Reported measurements

Experiments find that Sc2Zr5O13 (R-3) has a density of 5420 kg/m³. Experiments find that PbFe12O19 (P63/mmc, magnetoplumbite, theoretical density from X-ray cell, 298 K) has a density of 5700 kg/m³. Experiments find that CdMn2O4 (I41/amd) has a density of 5520 kg/m³. Experiment gives Ag2CO3 (298 K) a density of 6080 kg/m³. Experiments find that Be (298 K) has a density of 1860 kg/m³. Experiment gives Yb (800 K) a density of 6720 kg/m³. Experiments find that ZnS has a density of 4030 kg/m³. Experiment gives Sr (Fm-3m, fcc, 293 K) a density of 2540 kg/m³. Experiments find that Ti (polycrystal, commercially pure grade 1/2) has a density of 4510 kg/m³. Experiment gives Zr (standard conditions) a density of 6520 kg/m³. Experiment gives Er (600 K) a density of 8970 kg/m³. Experiment gives Be (hexagonal) a density of 1850 kg/m³. Experiments find that Cu (commercially pure) has a density of 8930 kg/m³. Experiments find that TiN (theoretical, fully dense) has a density of 5400 kg/m³. Experiment gives Ar (solid, at the triple point, 83.8 K) a density of 1620 kg/m³. Experiment gives CdCr2O4 (Fd-3m) a density of 5790 kg/m³. Experiment gives CoSO4(H2O)7 (298 K) a density of 1950 kg/m³. Experiments find that Ni5O10H9 (4Ni(OH)2·NiOOH, hexagonal) has a density of 2950 kg/m³. Experiments find that La3Ga5SiO14 (P321, langasite) has a density of 5740 kg/m³. Experiment gives Dy(OH)3 (P63/m, hexagonal) a density of 5780 kg/m³. Experiments find that W0.742Re0.258 has a density of 19700 kg/m³. Experiment gives Zn (hot-rolled, 298 K) a density of 7130 kg/m³. Experiments find that Be (polycrystal, 800 K) has a density of 1810 kg/m³. Experiment gives Mg (>99% purity) a density of 1740 kg/m³. Experiments find that LiNbO3 (R3c, 277 K) has a density of 4640 kg/m³. Experiment gives NaF (cubic m3m) a density of 2790 kg/m³. Experiments find that Dy (hcp) has a density of 8500 kg/m³. Experiments find that NaAlSi2O6(H2O) (analcime) has a density of 2260 kg/m³. Experiments find that HgI2 (298 K) has a density of 6360 kg/m³. Experiment gives Zn(CN)2 (298 K) a density of 1850 kg/m³. Experiments find that Th (Fm-3m, fcc, 293 K) has a density of 11700 kg/m³. Experiment gives C (amorphous, film, diamondlike carbon) a density of 2900 kg/m³.